composition & method & melting point [K] \\
\hline
Al (fcc) & experiment & 931 \\
RbI & experiment & 915.15 \\
Cu2GeSe3 (melting or peritectic decomposition) & experiment & 1061 \\
NaOH (β) & experiment & 592.3 \\
Cs (Im-3m, bcc) & experiment & 301.67 \\
Ta & experiment & 3272 \\
Mn2Al4Si5O18 (incongruent) & experiment & 1470 \\
Au (commercially pure) & experiment & 1340 \\